Ar (solid, for Ar-Ar) | measured | bond length 3.81 Å
Mg2SiO4 (Fd-3m, γ (spinel), average silicon-oxygen distance, for Si-O) | measured | bond length 1.655 Å